| compound | piezoelectric coefficient d22 [pC/N], experimental |
|---|---|
| LiTaO3 (trigonal 3m) | 7 |
| Li2SO4(H2O) | -15 |